{"formula": "Al2O3 (ceramic, sintered grade, density 3.9 g/cm3)", "source": "measured", "thermal conductivity [W/(m K)]": 29.1}
{"formula": "Al (99.99% purity, mean over 0-100 C, 273 to 373 K)", "source": "measured", "thermal conductivity [W/(m K)]": 238}
{"formula": "SiO2 (amorphous)", "source": "measured", "thermal conductivity [W/(m K)]": 1.8}
{"formula": "YCa4O(BO3)3 (Yb-doped laser crystal)", "source": "measured", "thermal conductivity [W/(m K)]": 2.1}
{"formula": "CaCO3 (R-3c, calcite, in the basal plane, 323 K)", "source": "measured", "thermal conductivity [W/(m K)]": 3}
{"formula": "Pt (300 K)", "source": "measured", "thermal conductivity [W/(m K)]": 70}
{"formula": "Mo (290 K)", "source": "measured", "thermal conductivity [W/(m K)]": 145}
{"formula": "Cr1.3Mo6S8 (P-1, Chevrel phase, lattice part, 973 K)", "source": "measured", "thermal conductivity [W/(m K)]": 0.2}
{"formula": "Zn (273 to 373 K)", "source": "measured", "thermal conductivity [W/(m K)]": 110.88}
{"formula": "KCr(SO4)2(H2O)12 (273 K)", "source": "measured", "thermal conductivity [W/(m K)]": 1.84}
{"formula": "Sb (in the basal plane, 298 K)", "source": "measured", "thermal conductivity [W/(m K)]": 28.5}
{"formula": "Al (100 to 600 K)", "source": "measured", "thermal conductivity [W/(m K)]": 240}
{"formula": "Al69.7Ni20.3Co10 (decagonal quasicrystal, in the basal plane, 298 K)", "source": "measured", "thermal conductivity [W/(m K)]": 5}
{"formula": "Al2O3 (ceramic, 99.9% Al2O3, translucent, 673 K)", "source": "measured", "thermal conductivity [W/(m K)]": 13.4}
{"formula": "MgAl2O4 (spinel, 298 K)", "source": "measured", "thermal conductivity [W/(m K)]": 15}
{"formula": "SiC (ceramic, 1773 K)", "source": "measured", "thermal conductivity [W/(m K)]": 40}
{"formula": "ThO2 (300 K)", "source": "measured", "thermal conductivity [W/(m K)]": 14.9}
{"formula": "SiC (ceramic, hot-pressed dense high-thermal-conductivity commercial ceramic, 298 K)", "source": "measured", "thermal conductivity [W/(m K)]": 270}
{"formula": "Sn20.5As22I8 (cationic clathrate, 210 K)", "source": "measured", "thermal conductivity [W/(m K)]": 0.4}
{"formula": "C (monolayer, graphene, single layer supported on PMMA, in the basal plane, 298 K)", "source": "measured", "thermal conductivity [W/(m K)]": 743}
{"formula": "Cu6Ge2SnSe9 (F-43m, B3)", "source": "measured", "thermal conductivity [W/(m K)]": 2.97}
{"formula": "NaF (polycrystal, pressed compact, 273 K)", "source": "measured", "thermal conductivity [W/(m K)]": 10.5}
{"formula": "Al (100 K)", "source": "measured", "thermal conductivity [W/(m K)]": 295}
{"formula": "SiC (ceramic, α, pressureless sintered, 0.4 wt% B and 0.5 wt% C additives, about 2% porosity, 723 K)", "source": "measured", "thermal conductivity [W/(m K)]": 55.1}
{"formula": "Yb0.40Fe0.60Co3.4Sb12 (Im-3, 2e+19 carriers per cm³, filled skutterudite, p-type, total, 300 K)", "source": "measured", "thermal conductivity [W/(m K)]": 2.27}
{"formula": "LiSrAlF6 (P-31c, along a)", "source": "measured", "thermal conductivity [W/(m K)]": 1.8}
{"formula": "Cu (second specimen, 288 K)", "source": "measured", "thermal conductivity [W/(m K)]": 401.6}
{"formula": "BaF2 (303 K)", "source": "measured", "thermal conductivity [W/(m K)]": 11.3}
{"formula": "HfB2 (ceramic, hot pressed, 95.2% dense, 98.2% purity, 1473 K)", "source": "measured", "thermal conductivity [W/(m K)]": 74}
{"formula": "BaSnB2O6 (ceramic, low-temperature cofired ceramic)", "source": "measured", "thermal conductivity [W/(m K)]": 5.4}
{"formula": "Cs8Sn44 (clathrate, lattice part, 7 K)", "source": "measured", "thermal conductivity [W/(m K)]": 10}
{"formula": "Pd (373 K)", "source": "measured", "thermal conductivity [W/(m K)]": 74.1}